Laboratory data

compound & method & optical gap [eV] \\
\hline
GaSb (F-43m, zincblende, 297 K) & experiment & 0.7 \\
TiO2 (amorphous, film, direct-allowed Tauc plot, e-beam evaporated, weak anatase XRD peak, Tauc plot, 298 K) & experiment & 3.23 \\
GaP & experiment & 2.34 \\
K2Bi6.4Sb1.6Se13 (infrared absorption) & experiment & 0.58 \\
EuTe (absorption edge, Eu 4f to 5d, 300 K) & experiment & 2.0 \\
GaO(OH) (film, α, orthorhombic, direct allowed, sol-gel film on quartz annealed at 300 C, UV-VIS absorption) & experiment & 5.27 \\
Si6O3H6 (as-prepared planar siloxene, approximate, as prepared, absorption taken as 1 minus reflection, diffuse reflectance) & experiment & 2.6 \\
ZnO (film, direct transition assumed, optical absorption) & experiment & 3.28 \\